Measured properties

| composition | band gap [eV], measured |
|---|---|
| ZnTe (bulk macrocrystals) | 2.2 |
| ZnO (approximate, one value quoted for both ZnO and TiO2) | 3.2 |
| Cu2Sn3S7 (monoclinic) | 0.9 |
| CsBiS2 (γ) | 1.1 |